{"formula": "BeCl2 (β, metastable melting)", "source": "experimental", "melting point [°C]": 410}
{"formula": "Np (γ, bcc)", "source": "experimental", "melting point [°C]": 637}
{"formula": "ZnO", "source": "experimental", "melting point [°C]": 1975}
{"formula": "NaNbO3", "source": "experimental", "melting point [°C]": 1412}
{"formula": "Fe3Si (Fm-3m, D0_3)", "source": "experimental", "melting point [°C]": 1270}
{"formula": "CsN3 (tetragonal)", "source": "experimental", "melting point [°C]": 310}
{"formula": "ReP", "source": "experimental", "melting point [°C]": 1204}
{"formula": "Cs2HgSn3Se8 (orthorhombic, congruent)", "source": "experimental", "melting point [°C]": 595}